Laboratory data

[measured] BeO (ceramic, 99% beryllia, at 25 GHz, 298 K): static permittivity = 6